Reported measurements

[experimental] ThTl3 (Pm-3m, L1_2): superconducting temperature = 0.87 K
[experimental] ScCu (Pm-3m, CsCl type): superconducting temperature = 0.47 K
[experimental] Tl2Ba2Ca0.8Y0.2Cu2O8 (polycrystal, nominal composition, Tl- and O-deficient, as-quenched from sealed gold tube): superconducting temperature = 72 K
[experimental] Sr2CuO2(CO3)0.85(BO3)0.15 (tetragonal, approximate, conventional ambient-pressure synthesis): superconducting temperature = 35 K
[experimental] YBa2Cu3O7 (film, c-axis film on 80 nm CeO2 buffered YSZ): superconducting temperature = 91 K
[experimental] Tl2Ba2Ca2Cu3O10 (2223, zero resistance, oxygen content 10+delta, highest reproducible value): superconducting temperature = 127 K
[experimental] Nb3Au (Pm-3n, A15, highest reported, composition may deviate from 3:1): superconducting temperature = 11.5 K
[experimental] Nb0.01V0.5Ti0.49 (Im-3m, β (bcc)): superconducting temperature = 7.5 K
[experimental] Zr3Tl (Pm-3n, A15): superconducting temperature = 0.9 K
[experimental] Tl: superconducting temperature = 2.33 K
[experimental] Ti40Nb10V50 (polycrystal, homogenized 1400 C and quenched): superconducting temperature = 7.1 K
[experimental] Pt0.5W0.5 (A1): superconducting temperature = 1.45 K
[experimental] Bi2Sr2CaCu2O8 (approximate): superconducting temperature = 85 K
[experimental] MgB2 (P6/mmm, isotopically pure boron-11, 2% onset criterion): superconducting temperature = 39.2 K
[experimental] Bi2.2Sr1.7Ca1.1Cu2O8 (ceramic, orthorhombic, nominal composition, oxygen content 8+x undetermined, annealed at 1163 K for 12 h and slowly cooled): superconducting temperature = 83 K
[experimental] Mo3Ir (Pm-3n, A15): superconducting temperature = 8.5 K
[experimental] Tl2Ba2Ca2Cu3O10 (Tl-2223, highest reported, optimized doping, nominal oxygen content): superconducting temperature = 128 K
[experimental] YZn: superconducting temperature = 0.33 K
[experimental] NbN (film, 4 nm thick film on R-plane sapphire, uncapped): superconducting temperature = 11.3 K
[experimental] Ba0.85Ir4As12 (Im-3, filled skutterudite, synthesised under high pressure): superconducting temperature = 4.8 K
[experimental] La3S4 (I-43d, Th3P4 type): superconducting temperature = 8.06 K
[experimental] Zr0.65Mo0.35 (amorphous, film): superconducting temperature = 4.12 K
[experimental] C0.8N0.2Sr2CuO5.45 (powder, M-1201 type, tetragonal, onset, nominal starting composition, high-pressure synthesis): superconducting temperature = 31 K
[experimental] LuRuB2: superconducting temperature = 9.99 K
[experimental] Zr87Si13 (amorphous): superconducting temperature = 2.95 K
[experimental] HgBa2CuO4 (P4/mmm, Hg-1201): superconducting temperature = 97 K
[experimental] Tl2Mo6Se6 (P63/m): superconducting temperature = 3.5 K
[experimental] YBa2Cu2.95Ni0.05O7 (ceramic, nominal composition, oxygen content 7-delta): superconducting temperature = 83.7 K
[experimental] MgB2 (boron-11 isotope enriched): superconducting temperature = 39.2 K
[experimental] Nb3Sn: superconducting temperature = 18.5 K
[experimental] GdBa2Cu3O7 (film, approximate, coated conductor): superconducting temperature = 94 K
[experimental] Cu55Zr45 (amorphous, metallic glass): superconducting temperature = 0.65 K